Reported measurements

composition	Curie temperature (lab-measured) [K]
MnSi (helical order at zero field, ferromagnetic alignment in weak field)	30
Gd2Fe17 (R-3m, Th2Zn17 type)	477
Fe75P15C10 (amorphous, approximate)	580
Ni78Fe22 (fcc)	843
Mn48Ni42In10 (Fm-3m, polycrystal, L2_1 austenite, austenite phase, melt-spun ribbon, nominal composition)	311
La0.57Nd0.1Sr0.33Mn0.85Sn0.15O3	187
Fe2MnSi (L21)	214
MnSi (P213, B20, helimagnetic ordering)	30
Dy0.5Er0.5Al2 (Fd-3m, cubic Laves (MgCu2 type))	38
Tb0.35Dy0.45Er0.2Co2 (Fd-3m, MgCu2 type, first-order transition)	162
CoS2 (Pa-3, pyrite)	122
DyNi0.20Al1.80	83